Values from experiment

- W: Young's modulus (experimental) 403 GPa
- NaAl11O17 (β-Al2O3): Young's modulus (experimental) 210 GPa
- PbNb2O6 (ceramic, poled, along poling axis, along c): Young's modulus (experimental) 60 GPa
- W (along [111]): Young's modulus (experimental) 384.6 GPa
- Y: Young's modulus (experimental) 64.7 GPa
- Co0.4989Al0.5011 (Pm-3m, B2, dynamic modulus, 638 K): Young's modulus (experimental) 270 GPa
- SiO2 (film, MFI zeolite, pure-silica zeolite, seeded growth, polycrystalline, thicker than 6 um): Young's modulus (experimental) 41.8 GPa
- Cu: Young's modulus (experimental) 132 GPa
- BN (ceramic, h-BN, sintered without additives, some residual porosity): Young's modulus (experimental) 41.1 GPa
- SiC (ceramic): Young's modulus (experimental) 413 GPa
- Sn (annealed, 73 K): Young's modulus (experimental) 61 GPa
- Al (wire): Young's modulus (experimental) 68.9 GPa
- C (graphite, in the basal plane): Young's modulus (experimental) 993 GPa
- Ta (commercial purity, 298 K): Young's modulus (experimental) 185 GPa
- Pt (polycrystal, medium wire): Young's modulus (experimental) 167.1 GPa
- Ni (Fm-3m, fcc): Young's modulus (experimental) 207.8 GPa
- C (diamond, along [111], 293 K): Young's modulus (experimental) 1210 GPa
- Gd2O3 (porosity 3.47%, 1673 K): Young's modulus (experimental) 120 GPa
- Ag (Fm-3m, fcc, 293 K): Young's modulus (experimental) 76 GPa
- B4C (ceramic, commercial ceramic, density 2.45 g/cm3): Young's modulus (experimental) 440 GPa
- Zn (P63/mmc, hcp): Young's modulus (experimental) 97 GPa
- B: Young's modulus (experimental) 439 GPa
- SiC (ceramic, mixed 4H and 6H, 1.5 wt% C added, about 0.6 wt% O in powder): Young's modulus (experimental) 435 GPa
- Fe (293 K): Young's modulus (experimental) 196.13 GPa